Laboratory data

Q: What elastic constant C44 has been measured for SrTiO3 (Pm-3m, cubic perovskite, 295 K)?
A: 123.5 GPa.

Task: give the experimental result for Ta (Im-3m, bcc, 300 K).
Answer: elastic constant C44 82.49 GPa